LuCl3(H2O)6 (298.15 K) was studied experimentally, and its heat capacity equals 345.3 J/(mol K).

Gd (peak near magnetic transition, constant field, quoted for 1 T field change, 293 K) was studied experimentally, and its heat capacity equals 47.2 J/(mol K).

As measured, TlCl (298 K) is found to have a heat capacity of 53 J/(mol K).

As measured, SiC (298 K) is found to have a heat capacity of 26.86 J/(mol K).